Energy gap
- Cu2GeSe3: 0.78 eV
- Y3Pt4Ge13: 0 eV
- LiGaGe2Se6: 2.64 eV
- La3Ge2S8I: 3.1 eV